Experimental results

[measured] MgAl2O4 (ceramic): Young's modulus = 238 GPa
[measured] NiAl (Pm-3m, B2 (CsCl type), along [110]): Young's modulus = 185 GPa
[measured] Mo (fibre or wire): Young's modulus = 359 GPa
[measured] Sb (rhombohedral, approximate, varies with texture, 298 K): Young's modulus = 54.7 GPa
[measured] Y3Fe5O12 (microwave ferrite substrate): Young's modulus = 200 GPa
[measured] Y3Al5O12 (ceramic): Young's modulus = 284 GPa
[measured] InSb (along [111]): Young's modulus = 75 GPa
[measured] Al2O3 (R-3c, α (corundum), approximate value): Young's modulus = 440 GPa
[measured] Si3N4 (1673 K): Young's modulus = 312 GPa
[measured] Fe (polycrystal, Swedish iron wire, no current, 298 K): Young's modulus = 202.77 GPa
[measured] Ni: Young's modulus = 224 GPa
[measured] Cu: Young's modulus = 128.6 GPa
[measured] Ni0.795Fe0.180Mo0.025 (polycrystal, annealed): Young's modulus = 210 GPa
[measured] La (hexagonal, 298 K): Young's modulus = 38.4 GPa
[measured] Co0.4989Al0.4989 (Pm-3m, polycrystal, B2, 298 K): Young's modulus = 296 GPa
[measured] ZrN: Young's modulus = 450 GPa